Measured properties

Task: give the experimental result for Al (273 K).
Answer: resistivity 2.428 μΩ cm

Q: What resistivity has been measured for Al (bulk)?
A: 2.7 μΩ cm.

Task: give the experimental result for Pt (at 0 or 20 C, not specified which).
Answer: resistivity 10.6 μΩ cm

Task: give the experimental result for C (film, graphite, conductivity; from 25 um polyimide film heat-treated at 3000 C, in the basal plane).
Answer: resistivity 50 μΩ cm